Measured properties

## Hf0.8Ca0.2O1.8 (face-centred cubic solid solution)
Experimental results
unit cell: a = 5.098 Å

## Rb2PuF7 (K2NbF7 type)
Experimental results
unit cell: a = 6.27 Å, b = 13.416 Å, c = 8.84 Å

## GaAs (extrapolated to 0 K)
Experimental results
unit cell: a = 5.65 Å

## FeOOH (β)
Experimental results
unit cell: a = 10.48 Å

## YCu3Mn4O12 (powder, cubic perovskite-like)
Experimental results
unit cell: a = 7.253 Å

## Ag0.5Fe1.5SnS4 (Fd-3m, spinel)
Experimental results
unit cell: a = 10.53 Å

## CsCl (Pm-3m, CsCl type, 298 K)
Experimental results
unit cell: a = 4.123 Å

## SrBi2Ta1.9W0.1O9 (ceramic, sintered at 1150 C)
Experimental results
unit cell: a = 5.517 Å, b = 5.506 Å, c = 25.005 Å

## GaN (P63mc, wurtzite, nanowires about 70-200 nm thick, matches standard card)
Experimental results
unit cell: a = 3.19 Å, c = 5.19 Å

## W6Fe6C (Fd-3m, eta (filled Ti2Ni type))
Experimental results
unit cell: a = 10.934 Å

## RbCoCl3 (P63/mmc, hexagonal, CsNiCl3 type)
Experimental results
unit cell: a = 6.999 Å, c = 5.996 Å

## CrN (film, fcc)
Experimental results
unit cell: a = 4.14 Å

## K2Tc2(SO4)4(H2O)2
Experimental results
unit cell: a = 7.522 Å, b = 7.666 Å, c = 7.684 Å

## ErH3 (hexagonal (hcp metal sublattice))
Experimental results
unit cell: a = 3.62 Å, c = 6.53 Å

## Eu2O3 (Ia-3, D5_3 (bixbyite type))
Experimental results
unit cell: a = 10.84 Å

## HTiF5(H2O)
Experimental results
unit cell: a = 14.528 Å, b = 4.839 Å, c = 13.798 Å

## Na8P8O24(H2O)6
Experimental results
unit cell: a = 6.622 Å, b = 10.031 Å, c = 11.25 Å

## Ti0.545N0.455 (film, annealed at 700 C, compressive stress 0.40 GPa)
Experimental results
unit cell: a = 4.244 Å

## Ba(Mg0.5W0.5)O3 (Fm-3m, (NH4)3FeF6 type)
Experimental results
unit cell: a = 8.099 Å

## InI (orthorhombic)
Experimental results
unit cell: a = 4.73 Å, b = 12.76 Å, c = 4.91 Å

## FeOCl (78 K)
Experimental results
unit cell: a = 3.767 Å, b = 7.873 Å, c = 3.296 Å

## Bi2Ca2Sr2Cu3O10
Experimental results
unit cell: a = 5.39 Å, b = 5.4 Å, c = 37 Å

## SiC (P63mc, 6H, 298 K)
Experimental results
unit cell: a = 3.086 Å, c = 15.117 Å

## Co2Lu (Fd-3m, C15 Cu2Mg type)
Experimental results
unit cell: a = 7.123 Å

## KAl3(OH)6(SO4)2 (alunite)
Experimental results
unit cell: a = 6.97 Å, c = 17.38 Å

## Eu (Im-3m, bcc, 293 K)
Experimental results
unit cell: a = 4.606 Å

## NaWOF5 (powder, cubic)
Experimental results
unit cell: a = 8.17 Å

## KAlSiO4 (nepheline type)
Experimental results
unit cell: a = 10.41 Å, c = 8.7 Å

## PuSb
Experimental results
unit cell: a = 6.24 Å

## CaMgPO4F (isokite)
Experimental results
unit cell: a = 6.52 Å, b = 8.75 Å, c = 7.51 Å

## Nb4Ni2C (Fd-3m, eta (filled Ti2Ni type))
Experimental results
unit cell: a = 11.62 Å

## Nb2O5 (T, orthorhombic)
Experimental results
unit cell: a = 6.19 Å